## TmO(OH) (monoclinic)
Experimental results
monoclinic angle β: 109.3 °